Reported measurements

composition, source, unit cell
"CsFeF4 (α, orthorhombic, 298 K)", experimental, c = 6.56 Å
Na2Ge2S5 (orthorhombic), experimental, a = 12.847 Å
"Na3.02K2.15Mg0.12Ca0.83Al6.38Si29.70O72(H2O)14.33 (powder, clinoptilolite, natural mineral, monoclinic)", experimental, "a = 17.24 Å, b = 17.939 Å, c = 7.404 Å"
"LiH (Fm-3m, rock-salt)", experimental, a = 4.093 Å
BaNb8O14 (I), experimental, "a = 9.311 Å, b = 10.331 Å, c = 5.954 Å"
K2VF3O2, experimental, "a = 7.383 Å, b = 5.646 Å, c = 11.426 Å"
"(NH4)3ZrF7 (powder, cubic)", experimental, a = 9.365 Å
"BaTm0.5Nb0.5O3 (Fm-3m, (NH4)3FeF6 type)", experimental, a = 8.408 Å
"Na3Sr(PO4)(CO3) (crawfordite, natural sample, about 0.81 Sr per formula)", experimental, "a = 9.187 Å, b = 6.707 Å, c = 5.279 Å"
FeP (orthorhombic), experimental, "a = 5.782 Å, b = 5.177 Å, c = 3.089 Å"
"AgBiTe2 (halite, high-temperature phase)", experimental, a = 6.155 Å
NdPb2BiS5, experimental, "a = 19.16 Å, b = 23.91 Å, c = 4.11 Å"
"TaN0.41 (hcp metal sublattice, N-poor phase boundary)", experimental, "a = 3.048 Å, c = 4.915 Å"
"Ce2S3 (I41/acd, β)", experimental, "a = 15.3 Å, c = 20.29 Å"
"Na2ZrSi6O15(H2O)3 (elpidite, doubled c cell, Z = 4)", experimental, "a = 7.14 Å, b = 14.68 Å, c = 14.65 Å"
"LaMnO3 (orthorhombic perovskite, Pbnm setting, 300 K)", experimental, "a = 5.535 Å, b = 5.723 Å, c = 7.697 Å"
KCeP4O12 (α), experimental, "a = 7.33 Å, b = 8.47 Å, c = 8.05 Å"
"Fe2CoGa (Fm-3m, L2_1)", experimental, a = 5.767 Å
"Au0.744Cu0.256 (Au3Cu type, ordered, similar composition, 300 K)", experimental, a = 3.982 Å
Er3Si5, experimental, a = 3.79 Å
"KAlSi3O8 (triclinic, C-centred cell, K-exchanged albite (25 h, 910 C), about 99 mol% Or)", experimental, "a = 8.584 Å, b = 12.972 Å, c = 7.224 Å"
Mg2Si (300 K), experimental, a = 6.34 Å
"BaF2 (Fm-3m, fluorite type)", experimental, a = 6.187 Å
"CaC2 (Fm-3m, cubic, high-temperature phase, above 422 C)", experimental, a = 5.92 Å